The band gap is 2.47 eV for CsInSn₂S₆ and 2.16 eV for Cs₂CdSn₃Se₈.